Measured properties

Experiment gives Sm2O3 (C2/m, film, B-form, UV absorption edge, 298 K) an optical gap of 5.04 eV.

Experiment gives ZnTe (film, electrodeposited, annealed to single phase, direct, UV-VIS absorption) an optical gap of 2.13 eV.

Experiment gives AgGaGeS2Se2 (100 K) an optical gap of 2.52 eV.

Experiment gives CuCrO2 (film, combustion-processed at 180 C) an optical gap of 3.0 eV.

Experiment gives Bi12O17Cl2 (without induced oxygen vacancies) an optical gap of 2.47 eV.

Experiment gives Al2S3 (powder, α, diffuse reflectance, 300 K) an optical gap of 4.1 eV.

Experiment gives Al2O3 (film, γ, direct gap analysis, VUV absorption edge, 298 K) an optical gap of 7.2 eV.

Experiments find that Ag2Ga2SiS6 (at fixed absorption level 300 cm-1, optical transmission, 300 K) has an optical gap of 2.35 eV.

Experiment gives BaTiO3 (perovskite, UV-vis absorption edge) an optical gap of 3.3 eV.

Experiments find that CdO (film, 0.1 M% Cr-doped, SILAR-grown) has an optical gap of 2.63 eV.

Experiments find that In2O3 (powder, direct allowed transition, commercial powder, diffuse reflectance Tauc plot) has an optical gap of 3.09 eV.

Experiments find that CdS (film, chemical bath deposited in magnetic field, grain size halved) has an optical gap of 2.51 eV.

Experiments find that AlN (film, approximate, c-axis oriented film transferred onto quartz, optical transmittance, 298 K) has an optical gap of 6.0 eV.

Experiment gives NiO (film, n-type, sputtered with 7.4% O2) an optical gap of 4.17 eV.

Experiments find that GeO2 (P42/mnm, rutile, direct-allowed transition) has an optical gap of 5.35 eV.

Experiment gives AgSbSe2 (film, approximate, p-type, optical absorption) an optical gap of 1.0 eV.